Experimental results

Er3Ni13B2 (P6/mmm, 298 K) | measured | unit cell a = 4.901 Å
NdO0.85F1.3 (P4/nmm, tetragonal PbFCl type) | measured | unit cell a = 3.999 Å, c = 5.704 Å